Experimental results

AlSb by measurement -> density 4.3 g/cm³
Sr5Al2Sb6 (orthorhombic, X-ray density) by measurement -> density 4.83 g/cm³